Measured properties

Task: give the experimental result for SeCl4 (298 K).
Answer: density 2.6 g/cm³

Q: What density has been measured for MnSeI2 (cubic, black stable modification)?
A: 4.48 g/cm³.

Q: What density has been measured for Mg0.8Fe0.2O (magnesiowüstite)?
A: 4.07 g/cm³.

Q: What density has been measured for V12P7 (P63/m, anti-Th7S12 type)?
A: 5.6 g/cm³.

Task: give the experimental result for As4S4 (monoclinic, 298 K).
Answer: density 3.5 g/cm³

Q: What density has been measured for Mg1.14Si1.73H2.81O6 (phase D (phase F, phase G))?
A: 3.5 g/cm³.

Q: What density has been measured for Fe2Si2O6 (ferrosilite, orthorhombic)?
A: 3.96 g/cm³.

Task: give the experimental result for Li0.483Al0.517 (Fd-3m, B32 (NaTl type)).
Answer: density 1.727 g/cm³

Q: What density has been measured for Tl2SeO4?
A: 6.875 g/cm³.

Q: What density has been measured for Ca3Al2(SiO4)3 (Ia-3d, grossularite garnet, natural gem, hessonite variety)?
A: 3.65 g/cm³.

Q: What density has been measured for NH4I3 (298 K)?
A: 3.749 g/cm³.

Q: What density has been measured for Al2Si4N6O2 (β, calculated from lattice parameters)?
A: 3.123 g/cm³.

Q: What density has been measured for Al2O3 (ceramic, hexagonal-rhombohedral)?
A: 3.99 g/cm³.

Task: give the experimental result for LiAlSi2O6(H2O) (P21, bikitaite).
Answer: density 2.29 g/cm³

Q: What density has been measured for Th7S12 (P63/m, Th7S12 type, X-ray density, S/Th = 1.71)?
A: 7.85 g/cm³.

Task: give the experimental result for Ca2Co(AsO4)2(H2O)2 (β-roselite).
Answer: density 3.77 g/cm³

Task: give the experimental result for BaMnS2 (Pnma, SrZnO2 type).
Answer: density 4.19 g/cm³

Task: give the experimental result for Mg2SiO4 (wadsleyite (β), 298 K).
Answer: density 3.474 g/cm³

Q: What density has been measured for Mg3B7O13Cl (boracite, specific gravity, rounded)?
A: 2.9 g/cm³.

Task: give the experimental result for B (fiber).
Answer: density 2.36 g/cm³

Q: What density has been measured for Mn (rounded value, 298 K)?
A: 7.4 g/cm³.

Task: give the experimental result for LaN (theoretical density, cubic).
Answer: density 6.85 g/cm³

Q: What density has been measured for Fe (polycrystal, tube 2)?
A: 7.83 g/cm³.

Task: give the experimental result for Ag2AsS2 (P2/c, dervillite).
Answer: density 5.62 g/cm³

Task: give the experimental result for Ba2Co2Fe12O22 (Y-type hexaferrite, X-ray density).
Answer: density 5.4 g/cm³

Task: give the experimental result for Si (Fd-3m, diamond cubic, computed from lattice constant).
Answer: density 2.329 g/cm³

Q: What density has been measured for Na2Mg(B6O8(OH)4)2(H2O)4 (P21/c, aristarainite, measured specific gravity)?
A: 2.027 g/cm³.

Task: give the experimental result for Ag3AsS3 (R3c, proustite, synthetic, specific gravity).
Answer: density 5.51 g/cm³

Task: give the experimental result for Mn2SiO4 (tephroite).
Answer: density 4.155 g/cm³

Task: give the experimental result for CaTiSiO5 (sphene, monoclinic, 298 K).
Answer: density 3.52 g/cm³

Task: give the experimental result for ZrC (cubic).
Answer: density 6.56 g/cm³

Task: give the experimental result for CuBi2(VO4)O2 (namibite).
Answer: density 6.86 g/cm³